## HfO2 (P21/c, baddeleyite type, mean coefficient on heating, labelled alpha-1000; bulk linear, not along one axis)
Experimental results
linear thermal expansion coefficient: 7.1 10⁻⁶/K

## Ni (150 K)
Experimental results
linear thermal expansion coefficient: 9.65 10⁻⁶/K

## SiO2 (quartz, typical value, along c)
Experimental results
linear thermal expansion coefficient: 9 10⁻⁶/K

## SiC (ceramic, hot isostatically pressed)
Experimental results
linear thermal expansion coefficient: 4.7 10⁻⁶/K

## Si (300 to 1350 K)
Experimental results
linear thermal expansion coefficient: 3.97 10⁻⁶/K

## SmBaCuFeO5 (layered perovskite, oxygen content 5+delta)
Experimental results
linear thermal expansion coefficient: 14.4 10⁻⁶/K

## Os (along a, 800 K)
Experimental results
linear thermal expansion coefficient: 5.7 10⁻⁶/K

## Pb (polycrystal, sand cast corroding lead)
Experimental results
linear thermal expansion coefficient: 28.8 10⁻⁶/K